{"formula": "PrBa2Cu3O6 (Pr ordering)", "source": "measured", "magnetic order": "antiferromagnetic"}